Measured properties

When Pr2Co14Mn3 (293 K) is measured, the saturation moment per atom is 1.3 μB.
When CeCo4B (P6/mmm, CeCo4B type) is measured, the saturation moment per atom is 0.3 μB.
Researchers measured Sr2FeMoO6 (film, approximate, pulsed laser deposited on Ba0.4Sr0.6TiO3-buffered SrTiO3) and found that its saturation moment per atom is 0.32 μB.
When Co2CrAl (at 4.2 or 5 K) is measured, the saturation moment per atom is 0.39 μB.
Researchers measured Ni (ground state) and found that its saturation moment per atom is 0.62 μB.
Researchers measured Ni0.704Cu0.296 (average moment per Ni atom) and found that its saturation moment per atom is 0.28 μB.
Researchers measured ErTiFe11 (4.2 K) and found that its saturation moment per atom is 0.76 μB.
Researchers measured Ni45Fe5Mn25Ga25 (austenite, at 9 T, nominal composition, 10 K) and found that its saturation moment per atom is 0.96 μB.
Researchers measured Eu2In (Pnma, Co2Si type, 5 K) and found that its saturation moment per atom is 4.8 μB.
Researchers measured Gd2Fe17 (R-3m, Th2Zn17 type, 4.2 K) and found that its saturation moment per atom is 1.2 μB.
When CuFe2O4 (spinel, slow-cooled) is measured, the saturation moment per atom is 0.19 μB.
When CoFeMnNiAl (bcc, as-cast, not at 0 K) is measured, the saturation moment per atom is 1.4 μB.